Reported measurements

compound & method & melting point [°C] \\
\hline
B4C (rhombohedral) & experiment & 2470 \\
Al(NO3)3(H2O)9 & experiment & 72 \\
CaMg(SiO3)2 (C2/c, diopside) & experiment & 1391.5 \\
GdS (Fm-3m, NaCl type) & experiment & 2027 \\